compound	bond length (experimental) [Å]
CaTiSiO5 (P21/c, titanite, mean of 6 bonds, for Ti-O)	1.959
(UO2)3O2(OH)2 (shortest uranyl bond at the [2+5] coordinated U site, for U-O)	1.74